Measured properties

Researchers measured W (800 K) and found that its resistivity is 19 μΩ cm.
When As (273 K) is measured, the resistivity is 35.7 μΩ cm.
Researchers measured Sn (given as conductivity, 298 K) and found that its resistivity is 11 μΩ cm.
Researchers measured KCu4S3 (298 K) and found that its resistivity is 250 μΩ cm.